La2.5Ba3.5Cu6O14 (onset, approximate) by measurement -> superconducting temperature 60 K
RhV3 (A15) by measurement -> superconducting temperature 0.38 K
CaRh1.2Sn4.5 (Pr3Rh4Sn13 type, cP40) by measurement -> superconducting temperature 8.7 K
Tl2Ca2Ba2Cu3O10 (approximate value) by measurement -> superconducting temperature 125 K
HoRh4B4 (LuRh4B4 type, oC108) by measurement -> superconducting temperature 1.4 K
Ti0.40Zr0.35Nb0.25 (quenched) by measurement -> superconducting temperature 7.7 K
Nb (Im-3m, bcc) by measurement -> superconducting temperature 9.1 K
TlSr2CaCu2O7 (zero resistance) by measurement -> superconducting temperature 47 K
InTl by measurement -> superconducting temperature 2.7 K
TlBa2Ca2Cu3O9 (P4/mmm) by measurement -> superconducting temperature 116 K
Sm1.2Mo6S8 (Chevrel) by measurement -> superconducting temperature 2.9 K
La (β) by measurement -> superconducting temperature 6.3 K